Values from experiment

[measured] V (bcc, low-temperature limit, high-purity sample, calorimetric): Debye temperature = 397.2 K
[measured] Se (trigonal): Debye temperature = 135 K
[measured] Ba: Debye temperature = 113 K
[measured] S (for 0 to 10 K): Debye temperature = 165 K
[measured] ScB2 (low temperature, acoustic modes only convention, calorimetric): Debye temperature = 550 K
[measured] Fe (α, unmilled iron, from second-order Doppler shift): Debye temperature = 476 K
[measured] Cu (from room-temperature elastic moduli, elastic, 298 K): Debye temperature = 345 K
[measured] Zr65Cu35 (amorphous, calorimetric): Debye temperature = 220 K
[measured] Te: Debye temperature = 153 K
[measured] LiF (from room-temperature elastic constants, elastic, 298 K): Debye temperature = 717 K
[measured] TiO2 (P42/mnm, rutile): Debye temperature = 758 K
[measured] NaCl (rock salt, calorimetric): Debye temperature = 284 K